formula & method & band gap [eV] \\
\hline
SnSe2 (P-3m1, CdI2 type, indirect, approximate, optical absorption) & experiment & 1.1 \\
Cu2O (direct, p-type) & experiment & 2.0 \\
CdS (cubic, direct, 300 K) & experiment & 2.5 \\
GaP (F-43m, zinc blende, indirect, optical under hydrostatic pressure, 300 K) & experiment & 2.2 \\
SiC (R3m, 21R, exciton energy gap, at 4.2 or 6 K) & experiment & 2.9 \\
Si (thermal gap from intrinsic carrier density, free-electron masses assumed, Hall effect and conductivity) & experiment & 1.1 \\
AgBr (bromirite, indirect, 298 K) & experiment & 2.5 \\
C (Fd-3m, diamond, indirect, approximate value, 300 K) & experiment & 5.5 \\